Laboratory data

## Nb0.2W0.8 (arc-cast)
Measured results
Vickers hardness: 430 kgf/mm²

## SiO2 (amorphous, vitreous, approximate)
Measured results
Vickers hardness: 700 kgf/mm²

## Cr7C3 (298 K)
Measured results
Vickers hardness: 1450 kgf/mm²

## Mo0.674Re0.326 (186 K)
Measured results
Vickers hardness: 393 kgf/mm²

## Pt (as-cast)
Measured results
Vickers hardness: 43 kgf/mm²

## Au (fcc, annealed)
Measured results
Vickers hardness: 22 kgf/mm²

## Ta (bcc, 293 K)
Measured results
Vickers hardness: 65 kgf/mm²

## FeSbS (gudmundite, 50 g load, natural mineral)
Measured results
Vickers hardness: 570 kgf/mm²

## Cu0.53Pd0.47 (annealed)
Measured results
Vickers hardness: 145 kgf/mm²

## Dy
Measured results
Vickers hardness: 42 kgf/mm²

## W (HV 10)
Measured results
Vickers hardness: 385 kgf/mm²

## Cr3C2
Measured results
Vickers hardness: 2650 kgf/mm²

## Nb0.6W0.4 (arc-cast)
Measured results
Vickers hardness: 480 kgf/mm²

## SiC (HV 1 (1 kgf load))
Measured results
Vickers hardness: 3000 kgf/mm²

## Al2O3 (ceramic, 99.5% purity, 500 g load)
Measured results
Vickers hardness: 1600 kgf/mm²

## Al2O3 (typical value)
Measured results
Vickers hardness: 2500 kgf/mm²

## Cu (polycrystal, annealed after cold work, typical of commercial-purity grades)
Measured results
Vickers hardness: 45 kgf/mm²

## Ti
Measured results
Vickers hardness: 230 kgf/mm²

## FeWO4 (ferberite, 30 g load, mean of natural mineral grains)
Measured results
Vickers hardness: 374 kgf/mm²

## Pt (298 K)
Measured results
Vickers hardness: 50 kgf/mm²

## Zr
Measured results
Vickers hardness: 150 kgf/mm²

## Ni (film, electrodeposited at 4 A/dm2, no CNT)
Measured results
Vickers hardness: 320 kgf/mm²

## Pd14Ag2Te9 (I4/m, lukkulaisvaaraite, 20 g load)
Measured results
Vickers hardness: 355 kgf/mm²

## Al (298 K)
Measured results
Vickers hardness: 25 kgf/mm²